Measured properties

composition	reflectance (measured) [%]
CuS (P63/mmc, at 540 nm, covellite, maximum)	22
Cu (at 546 nm, native copper, polished section in air)	60.6